Experiment gives SrCO3 (Pnma, strontianite, at 1 MHz) a static permittivity of 8.8.

Experiments find that BaTiO3 (clamped, in the basal plane, 298 K) has a static permittivity of 2200.

Experiments find that PbS (300 K) has a static permittivity of 172.

Experiment gives AlNb3O9 (ceramic, approximate, 298 K) a static permittivity of 170.

Experiment gives NaF (300 K) a static permittivity of 5.1.

Experiments find that RbF (Fm-3m, NaCl type) has a static permittivity of 6.5.

Experiments find that GdAlO3 (ceramic, orthorhombic perovskite, microwave (X-band), sintered up to 97% dense, 298 K) has a static permittivity of 15.

Experiments find that SiO2 (quartz, at 75 cm wavelength, in the basal plane) has a static permittivity of 4.3.

Experiments find that K0.5Bi0.5TiO3 (ceramic, at 10 kHz, loss tangent 0.51, 298 K) has a static permittivity of 511.

Experiments find that BeO (P63mc, wurtzite, in the basal plane, 300 K) has a static permittivity of 6.9.

Experiments find that PrTi0.5W0.5O4 (I41/a, ceramic, scheelite, at microwave frequency) has a static permittivity of 20.

Experiments find that CsBr (290 K) has a static permittivity of 6.7.